Experiments find that Sc2O3 (ceramic, bcc) has a density of 3.85 g/cm³.
Experiment gives H6K3Al5(PO4)8(H2O)13 (francoanellite) a density of 2.26 g/cm³.
Experiments find that Rh (298 K) has a density of 12.43 g/cm³.
Experiment gives NdN (cubic, 298 K) a density of 7.69 g/cm³.